| Compound | Band gap (eV) |
|---|---|
| PbO (tetragonal) | 1.9 |
| Pb7Sb8S19 | 1.4 |